composition	Debye temperature (measured) [K]
B (from heat capacity at T near half the Debye temperature, calorimetric)	1220
Hf	253
W (bcc, calorimetric, 298 K)	312
NaCl (elastic, 450 K)	291
Cs (low-temperature limit, from T^3 specific heat, calorimetric)	38
SiO2 (amorphous, low-temperature limit)	492
Mg60Cu25Gd15 (amorphous, elastic)	261
Pb (from Nernst-Lindemann heat-capacity formula, not Debye function, calorimetric)	92
Cr0.95V0.05 (Im-3m, bcc, low-temperature limit, calorimetric, 0 K)	600
Rh (bulk value)	350
EuTe (Fm-3m, NaCl type, elastic)	189